Laboratory data

Mg (standard atomization enthalpy) was studied experimentally, and its cohesive energy equals 150 kJ/mol.

Mo (enthalpy of atomisation, 298 K) was studied experimentally, and its cohesive energy equals 659 kJ/mol.